Values from experiment

Researchers measured ZnTe (at 690 nm, cubic (-43m), r41) and found that its Pockels coefficient is 4 pm/V.